CaAl4O7 (incongruent) was studied experimentally, and its melting point equals 1762 °C.
Fe (ingot iron, 99.9+% purity) was studied experimentally, and its melting point equals 1535 °C.
K0.5Na0.5OH (solid solution at melting minimum) was studied experimentally, and its melting point equals 185 °C.
P2S3 was studied experimentally, and its melting point equals 290 °C.
UNi5 (cubic) was studied experimentally, and its melting point equals 1300 °C.
As measured, TiO2 (in O2 atmosphere) is found to have a melting point of 1892 °C.
Ag3InCl6 was studied experimentally, and its melting point equals 388 °C.
As measured, P4S7 (congruent) is found to have a melting point of 308 °C.
As measured, Na2Ti2O5 (orthorhombic) is found to have a melting point of 985 °C.
Nb5Si3 (I4/mcm, β, W5Si3 type, congruent) was studied experimentally, and its melting point equals 2520 °C.
As measured, TiP (hexagonal) is found to have a melting point of 1990 °C.
Mo2C was studied experimentally, and its melting point equals 2624 °C.
Fe2TiO5 (pseudobrookite) was studied experimentally, and its melting point equals 1370 °C.
As measured, Ti (>99% pure) is found to have a melting point of 1670 °C.
As measured, Al2O3 (trigonal, approximate, 99%+ purity) is found to have a melting point of 2040 °C.
As measured, Th3Si5 (hexagonal) is found to have a melting point of 1750 °C.
YbCl3 was studied experimentally, and its melting point equals 843 °C.
As measured, KBr is found to have a melting point of 737 °C.
As measured, NaCl (Fm-3m, NaCl type) is found to have a melting point of 803 °C.
As measured, CrCl3 (violet form) is found to have a melting point of 1150 °C.
Y (approximate) was studied experimentally, and its melting point equals 1500 °C.
Li (approximate) was studied experimentally, and its melting point equals 180 °C.
As measured, LiAlSi2O6 (β-spodumene) is found to have a melting point of 1425 °C.
As measured, CaTiSiO5 (titanite) is found to have a melting point of 1386 °C.
As measured, PbFI (incongruent) is found to have a melting point of 432 °C.
TaN was studied experimentally, and its melting point equals 2700 °C.
LiH (rock-salt) was studied experimentally, and its melting point equals 688 °C.
As measured, TiN is found to have a melting point of 2949 °C.
KClO4 (slow decomposition from 561 C) was studied experimentally, and its melting point equals 590 °C.
S (Fddd, α) was studied experimentally, and its melting point equals 112.8 °C.
Cs2CrO4 was studied experimentally, and its melting point equals 963 °C.
Cu (>99.9% purity) was studied experimentally, and its melting point equals 1082 °C.